Experiment gives Cu (for Ni) a diffusion prefactor D0 of 2 cm²/s.